Laboratory data

composition	hole mobility (measured) [m²/(V s)]
In0.53Ga0.47As (300 K)	0.05
Si (high purity, 77 K)	1.1
GaAs (intrinsic, 300 K)	0.05
Ge (p-type, Zn-doped, 11.6 K)	5.5
GeTe (rhombohedral (distorted NaCl), approximate value, 300 K)	0.013
Ge (photoexcited holes under room-temperature background radiation, Cu-doped, donors 1.1e14, acceptors 2.5e15 cm-3, Hall, 4 K)	9.8
Pb0.44Sn0.56Te (298 K)	0.08
Si (Fd-3m, diamond cubic, maximum, lightly doped limit, 300 K)	0.047